Values from experiment

Measurements on Mg (373 K) yield a linear thermal expansion coefficient of 27 10⁻⁶/K.
By experiment, one obtains for Co (Fm-3m, polycrystal, β (fcc), 1200 K) a linear thermal expansion coefficient of 18 10⁻⁶/K.
By experiment, one obtains for Pb (chemical lead, 183 to 292 K) a linear thermal expansion coefficient of 26 10⁻⁶/K.
Measurements on Sr (Fm-3m, fcc, 298 K) yield a linear thermal expansion coefficient of 21 10⁻⁶/K.
By experiment, one obtains for LaSi (293 to 793 K) a linear thermal expansion coefficient of 8.3 10⁻⁶/K.
Measurements on BeAl2O4 (chrysoberyl, Cr-doped (alexandrite), along c) yield a linear thermal expansion coefficient of 6.7 10⁻⁶/K.
Measurements on MgSiO3 (steatite, 298 to 773 K) yield a linear thermal expansion coefficient of 11 10⁻⁶/K.
Measurements on Cu0.482Ni0.518 (49.8 wt% Ni, 273 to 313 K) yield a linear thermal expansion coefficient of 14 10⁻⁶/K.